Measurements on SmH3 (relative to 149Eu in EuF3 source, for Sm) yield an isomer shift of 0.04 mm/s.
Measurements on Cs4Sn(HPO3)3 (relative to α-Sn, for Sn) yield an isomer shift of 0.7 mm/s.
By experiment, one obtains for KMg3AlSi3O10(OH)2 (phlogopite, relative to metallic iron; Fe2+ substituent, cis octahedral site, for Fe, 298 K) an isomer shift of 1.16 mm/s.
Measurements on BaFeO4(H2O) (relative to 57Co in Pt source, for Fe, 298 K) yield an isomer shift of -1.258 mm/s.
By experiment, one obtains for Cr0.5Zn0.5Fe2O4 (Fd-3m, spinel, against metallic iron, tetrahedral A site, for Fe, 298 K) an isomer shift of 0.149 mm/s.
Measurements on Fe3(PO4)2(H2O)8 (vivianite, Fe2+ at M2 site, relative to room-temperature alpha-Fe, for Fe) yield an isomer shift of 1.22 mm/s.
By experiment, one obtains for GaTe (against ZnTe source, for Te) an isomer shift of 0.49 mm/s.
Measurements on MnFeF5(H2O)2 (Fe3+ site, relative to metallic iron at RT, for Fe, 293 K) yield an isomer shift of 0.46 mm/s.
Measurements on CoSi2 (Fm-3m, CaF2 type, against alpha-Fe, absorber convention, 57Fe probe at Co site, for Fe) yield an isomer shift of -0.1 mm/s.
By experiment, one obtains for SnCl2(H2O)2 (relative to SnO2, for Sn) an isomer shift of 3.72 mm/s.
Measurements on SbF3 (relative to InSb, for Sb, 77 K) yield an isomer shift of -6 mm/s.
By experiment, one obtains for K3IrCl6 (193Ir 73 keV line, against 193Os/Os source, for Ir, 4.2 K) an isomer shift of -2.697 mm/s.
By experiment, one obtains for YBa2(Cu0.985Fe0.015)3O7 (123, relative to α-Fe; doublet 1, 66% area; oxygen content 7-δ, for Fe, 298 K) an isomer shift of -0.03 mm/s.
Measurements on Fe4(Fe(CN)6)3 (insoluble Prussian blue, high-spin Fe3+ site, relative to Fe metal, for Fe, 77 K) yield an isomer shift of 0.49 mm/s.
By experiment, one obtains for Ba(Sn(OH)3)2(H2O)2 (relative to alpha-Sn, for Sn) an isomer shift of 0.34 mm/s.
By experiment, one obtains for Fe (Im-3m, powder, bcc, against alpha-Fe; component in ball-milled powder mixture, for Fe, 298 K) an isomer shift of 0 mm/s.